Experimental results

compound	superconducting temperature (experimental) [K]
Lu(Ni0.97Co0.03)2B2C	14.1
CePt3Si	0.45
Tl2Ca2Ba2Cu3O10 (zero resistance, slight oxygen excess)	125
LuBa2Cu3O7 (film, epitaxial on ZrO2(Y2O3), oxygen content 7-delta, highest achieved)	87
Mo0.25Re0.25Ru0.25Rh0.25 (P63/mmc, hcp)	2.5
BiPd	3.8
La1.895Sr0.105CuO4 (16O sample)	27.8
YBa2Cu3O6.9 (orthorhombic, maximum attainable, optimum oxygen content)	93
Be (amorphous)	9.95
Ir2Y (Fd-3m, C15)	2.18
YB6	8.4
Bi2Sr2Ca0.7Y0.3Cu2O8.30	86
La3Rh4Sn13 (Pr3Rh4Sn13 type, cP40)	3.2
Nb3Rh0.98Pt0.02 (Pm-3n, Cr3Si type)	2.52
CaRbFe4As4 (P4/mmm, 1144)	35
RhTe2 (C2)	1.51